Values from experiment

Measurements on C (graphite, liquid metal, with In, 1073 K) yield a work of adhesion of 0.105 J/m².

By experiment, one obtains for C (graphite, liquid metal, with Cu) a work of adhesion of 0.315 J/m².

By experiment, one obtains for Al2O3 (liquid Cu containing 10^-2 at.% oxygen, with Cu) a work of adhesion of 0.9 J/m².

Measurements on SiC (ceramic, liquid metal with 42.1 at% Si, reaction-bonded SiC, with Co, 1803 K) yield a work of adhesion of 1.858 J/m².

By experiment, one obtains for Al2O3 (liquid metal, no Ti added, with Au, 1423 K) a work of adhesion of 0.308 J/m².

By experiment, one obtains for SiC (liquid metal with 0.8 at% Si, with Sn, 1473 K) a work of adhesion of 0.212 J/m².

By experiment, one obtains for Al2O3 ((0001) face, liquid metal, with Ti) a work of adhesion of 2.01 J/m².

Measurements on TiC (ceramic, liquid metal, reactive wetting, after 120 min in argon, with Al0.904Cu0.096, 1173 K) yield a work of adhesion of 1.595 J/m².

Measurements on Al2O3 (sapphire, liquid metal, Cr-rich phases at interface, corrected to 1500 C, with Ni0.9865Cr0.0135, 1773 K) yield a work of adhesion of 1.17 J/m².